{"formula": "TlCr3S5 (powder)", "source": "measured", "Néel temperature [K]": 45}
{"formula": "Tm0.149Y0.851 (uncertainty 8 K)", "source": "measured", "Néel temperature [K]": 20}
{"formula": "FeO (nonstoichiometric Fe_xO)", "source": "measured", "Néel temperature [K]": 198}
{"formula": "GdB6", "source": "measured", "Néel temperature [K]": 15.2}
{"formula": "USb", "source": "measured", "Néel temperature [K]": 217}
{"formula": "CoCl2 (R-3m, CdCl2 type)", "source": "measured", "Néel temperature [K]": 24.71}
{"formula": "USb", "source": "measured", "Néel temperature [K]": 213}
{"formula": "PrMnO3 (perovskite, ordering of Mn moments, antiferromagnetic sample)", "source": "measured", "Néel temperature [K]": 91}
{"formula": "Cu2FeSnS4 (stannite)", "source": "measured", "Néel temperature [K]": 7}
{"formula": "LaMnO3 (perovskite)", "source": "measured", "Néel temperature [K]": 140}
{"formula": "HoMn2O5 (Mn3+/Mn4+ spin ordering)", "source": "measured", "Néel temperature [K]": 43}
{"formula": "BiFeO3 (R3c, rhombohedral perovskite)", "source": "measured", "Néel temperature [K]": 620}
{"formula": "ErAgSe2 (polycrystal, ErAgSe2 type, upper of two successive transitions)", "source": "measured", "Néel temperature [K]": 1.3}
{"formula": "ErS", "source": "measured", "Néel temperature [K]": 11}
{"formula": "Mn3.4Ge (P63/mmc, hexagonal Ni3Sn (D0_19) type, quenched from above about 900 K)", "source": "measured", "Néel temperature [K]": 350}
{"formula": "Mn (γ' (tetragonal), quenched)", "source": "measured", "Néel temperature [K]": 570}